- Rh0.692Mo0.308 (P63/mmc, hcp, annealed at 1700 C): unit cell (measured) a = 2.733 Å, c = 4.364 Å
- ZnSe (hexagonal): unit cell (measured) a = 4 Å, c = 6.54 Å
- K0.5Mn2O4(H2O)1.4 (birnessite): unit cell (measured) c = 7.18 Å
- Pb9Te2O13(OH)(NO3)3 (tetragonal): unit cell (measured) a = 12.727 Å, c = 14.51 Å
- GdCo12B6 (R-3m, SrNi12B6 type, 200 K): unit cell (measured) a = 9.444 Å, c = 7.437 Å
- MnO2 (P42/mnm, pyrolusite (β, rutile type), approximate, rounded value): unit cell (measured) a = 4.4 Å
- Pd2HfAl (Fm-3m, polycrystal, L2_1 Heusler): unit cell (measured) a = 6.376 Å
- KVCl3 (hexagonal, CsNiCl3 type): unit cell (measured) a = 6.9 Å, c = 5.98 Å
- La1.8Bi0.2Cu0.5Mn1.5O6 (powder, orthorhombic perovskite, 298 K): unit cell (measured) a = 5.512 Å, b = 7.799 Å, c = 5.535 Å
- ZrN0.27 (P-3m1, hexagonal, after hydrogen evacuation at 350 C): unit cell (measured) a = 3.266 Å, c = 5.226 Å
- Bi2CaSr2Cu2O8 (I4/mmm, pseudo-tetragonal cell): unit cell (measured) c = 30.8 Å
- Ni3N (hexagonal): unit cell (measured) a = 4.616 Å, c = 4.298 Å
- PbZrO3 (orthorhombic): unit cell (measured) a = 5.88 Å, b = 11.75 Å, c = 8.21 Å
- CoTe (P63/mmc, NiAs type, nominal composition): unit cell (measured) c = 5.371 Å
- MnMoO4 (α): unit cell (measured) a = 10.469 Å
- WB (oC8): unit cell (measured) a = 3.19 Å
- Co (α, hcp): unit cell (measured) a = 2.502 Å, c = 4.059 Å
- MgB2 (polycrystal, hexagonal): unit cell (measured) a = 3.086 Å, c = 3.525 Å
- EuFe2Al8 (CeFe2Al8 type): unit cell (measured) a = 12.53 Å, b = 14.503 Å, c = 4.036 Å
- SrO (Fm-3m, NaCl type, 298 K): unit cell (measured) a = 5.162 Å
- Sr1.85La0.15FeMoO6 (I4/m, polycrystal, tetragonal double perovskite): unit cell (measured) a = 5.57 Å
- ZrP2O7 (Pa-3, cubic): unit cell (measured) a = 24.72 Å
- Na4Al3Si9O24Cl (S6_4 type): unit cell (measured) a = 12.11 Å, c = 7.6 Å
- TiGe (TiSi type): unit cell (measured) a = 3.807 Å, b = 5.23 Å, c = 6.833 Å